Reported measurements

- BiFeO3 (ceramic, X-ray density, nominal composition, minor impurity phases present): density (experimental) 8.4 g/cm³
- ZnS (zinc blende): density (experimental) 4.1 g/cm³
- CdLa2Se4 (I-43d, Th3P4 type): density (experimental) 6.5 g/cm³
- Zr (P63/mmc, hcp, 293 K): density (experimental) 6.5 g/cm³
- Se (monoclinic (red), 295 K): density (experimental) 4.5 g/cm³
- LaS (293 K): density (experimental) 5.8 g/cm³
- AlAs (F-43m, zincblende, calculated from lattice parameter): density (experimental) 3.8 g/cm³
- NaVO3 (Pnma, β, metamunirite, calculated from unit cell): density (experimental) 2.9 g/cm³
- Na2SO4 (Fddd, thenardite, specific gravity of mineral): density (experimental) 2.7 g/cm³
- PbBi2S4 (galenobismutite, X-ray density): density (experimental) 7.2 g/cm³
- LaSr(CO3)2(OH)(H2O) (Pnma, ancylite-(La), natural mineral, part Ce for La): density (experimental) 3.9 g/cm³
- Cu (commercial purity): density (experimental) 8.9 g/cm³
- SrBr2(H2O)6 (288 to 298 K): density (experimental) 2.4 g/cm³
- Ba(Sm0.5Pa0.5)O3 (perovskite-type): density (experimental) 7.3 g/cm³
- Al2Si2O6(OH)2 (pianlinite): density (experimental) 2.5 g/cm³
- Ba2Mn2Fe12O22 (Y-type hexaferrite, X-ray density): density (experimental) 5.4 g/cm³
- CsV(SO4)2(H2O)12 (cubic, 293 K): density (experimental) 2 g/cm³
- Mg0.8Fe0.2SiO3 (orthopyroxene (bronzite)): density (experimental) 3.4 g/cm³
- Ce2(SO4)3 (sample not very pure, 296 K): density (experimental) 3.9 g/cm³
- Ag3SbS3 (P21/c, pyrostilpnite, calculated from lattice constants): density (experimental) 6 g/cm³
- Mg2SiO4 (Pnma, forsterite, specific gravity): density (experimental) 3.2 g/cm³
- Cr (specific gravity relative to water at 4 C): density (experimental) 7.2 g/cm³
- SiC (ceramic, hot-pressed, average of commercial grades): density (experimental) 3.2 g/cm³
- KAlSi3O8 (potassium feldspar, monoclinic): density (experimental) 2.6 g/cm³